Measured properties

Experiment gives Si (donor, neutral, ground state 1s(A1), isolated tetrahedral site, for As, 10 K) a defect level below the conduction band of 53.77 meV. Experiment gives GaAs (double donor, +/0 transition, Ga site, for As antisite (EL2)) a defect level below the conduction band of 770 meV. Experiments find that GaP (donor, P site, for O) has a defect level below the conduction band of 893 meV. Experiments find that GaN (donor, for O) has a defect level below the conduction band of 30 meV. Experiments find that SnO2 (double donor, deeper level, ND = 3.5e15 cm-3, for O vacancy) has a defect level below the conduction band of 150 meV. Experiment gives SiC (film, cubic, donor, for N) a defect level below the conduction band of 54 meV. Experiment gives Si (neutral donor pair, 1s(A1g) ground state, for Te2 pair) a defect level below the conduction band of 158 meV. Experiment gives Ge (donor, ground state 1s(A1), for P) a defect level below the conduction band of 12.76 meV. Experiments find that GaAs (donor, Ga site, for Si) has a defect level below the conduction band of 5.839 meV. Experiment gives GaN (donor, N site; measured 1s-2p spacing plus effective-mass 2p binding energy, for O) a defect level below the conduction band of 33.5 meV. Experiments find that Si (donor, ion-implanted nitrogen, exact centre not established, for N) has a defect level below the conduction band of 45 meV. Experiments find that GaAs (donor, for S) has a defect level below the conduction band of 5.87 meV. Experiments find that ZnSe (shallow donor, for Al) has a defect level below the conduction band of 26.3 meV. Experiment gives GaP (F-43m, zincblende, donor, Ga site, for Si) a defect level below the conduction band of 82.1 meV. Experiments find that AlN (donor ionization energy, Si on cation site, for Si) has a defect level below the conduction band of 62 meV. Experiment gives GaN (donor, approximate, for N vacancy) a defect level below the conduction band of 40 meV. Experiment gives GaP (donor, P site, low temperature, for Se) a defect level below the conduction band of 105 meV. Experiment gives SiC (F-43m, 3C, donor, cubic site, for N) a defect level below the conduction band of 48 meV. Experiments find that Si (double donor, neutral state (0/+), ground state, for oxygen thermal donor TDD8) has a defect level below the conduction band of 54.5 meV. Experiment gives GaN (film, shallow donor, MBE-grown on freestanding GaN, attributed to O, for O) a defect level below the conduction band of 32.6 meV. Experiments find that SiC (4H, donor, cubic site, for As) has a defect level below the conduction band of 127 meV. Experiment gives SiC (F-43m, film, 3C, donor, shallowest level, extrapolated to zero doping, for N) a defect level below the conduction band of 51.9 meV. Experiment gives SiC (film, cubic, donor, Al-doped film, N assignment not confirmed by hyperfine structure, for N) a defect level below the conduction band of 53.5 meV. Experiment gives C (film, diamond, donor, taking B acceptor level as 370 meV, for P) a defect level below the conduction band of 650 meV.